As measured, Ba0.39Sr0.61Nb2O6 (at 1064.2 nm, in the basal plane) is found to have a refractive index of 2.25. CsIn(SO4)2(H2O)12 (at 589 nm, alum, relative to air, 290 to 295 K) was studied experimentally, and its refractive index equals 1.4652. As measured, NaSc(SO4)2 (at 589 nm, β, least principal value) is found to have a refractive index of 1.565. As measured, SiO2 (at 396 nm, quartz, left-handed circular component, light along optic axis, right-handed quartz, in the basal plane) is found to have a refractive index of 1.5582. As measured, Ba0.7Sr0.3TiO3 (film, at 600 nm, sputtered on SiO2/Si, annealed at 750 C) is found to have a refractive index of 2.24. As measured, RbBr (extrapolated to infinite wavelength) is found to have a refractive index of 1.523. ZrSiO4 (I41/amd, zircon, red light, in the basal plane) was studied experimentally, and its refractive index equals 1.92. As measured, (NH4)2S2O8 (at 589 nm, monoclinic, least principal value, 298 K) is found to have a refractive index of 1.498. ZnS (at 8000 nm) was studied experimentally, and its refractive index equals 2.21. As measured, TiO2 (P42/mnm, rutile, along c) is found to have a refractive index of 2.709. As measured, SiO2 (amorphous, optical frequencies) is found to have a refractive index of 1.46. As measured, (NH4)2SO4 (at 589 nm, mascagnite, middle principal value, 298 K) is found to have a refractive index of 1.523. Ca4Si2O6(CO3)(OH)2 (at 589 nm, fukalite, middle principal value) was studied experimentally, and its refractive index equals 1.605. As measured, GaSb (at 990 nm) is found to have a refractive index of 4.115. ZrSiO4 (at 589 nm, zircon, natural, 1.4 wt% HfO2, in the basal plane) was studied experimentally, and its refractive index equals 1.95. Pb3MgNb2O9 (at 633 nm, cubic perovskite, 298 K) was studied experimentally, and its refractive index equals 2.56. Na (at 589.3 nm) was studied experimentally, and its refractive index equals 0.04. As measured, K4Mg4Cl4(SO4)4(H2O)11 (at 589 nm, kainite, middle principal value) is found to have a refractive index of 1.505. As measured, Na2Fe(SO4)2(OH)(H2O) (at 589 nm, metasideronatrite, greatest principal value) is found to have a refractive index of 1.634. TlNO3 (at 589 nm, γ, orthorhombic, least principal value) was studied experimentally, and its refractive index equals 1.817. NH4Gd(SO4)2 (at 589 nm, greatest principal value) was studied experimentally, and its refractive index equals 1.629. As measured, LiOH (at 589 nm, tetragonal, along c) is found to have a refractive index of 1.452. As measured, Al2O3 (at 589 nm, corundum, synthetic, least principal value) is found to have a refractive index of 1.762. As measured, Zn2AsO4OH (P-1, at 589 nm, paradamite, least principal value) is found to have a refractive index of 1.726. MgO (at 589 nm, periclase, cubic) was studied experimentally, and its refractive index equals 1.735. As measured, Na2B(OH)4Cl (at 589 nm, teepleite, along c) is found to have a refractive index of 1.503. Al2SiO4F2 (at 589 nm, topaz, F end member, greatest principal value) was studied experimentally, and its refractive index equals 1.616. SiO2 (amorphous, at 248 nm, glass) was studied experimentally, and its refractive index equals 1.508. Mn4Mg(AsO4)2(OH)4(H2O)4 (at 589 nm, akrochordite, middle principal value) was studied experimentally, and its refractive index equals 1.676. As measured, CdTe (at 1064 nm) is found to have a refractive index of 2.84. AgGaSe2 (I-42d, at 10600 nm, chalcopyrite, in the basal plane) was studied experimentally, and its refractive index equals 2.59. SrS (at 589 nm, cubic) was studied experimentally, and its refractive index equals 2.107.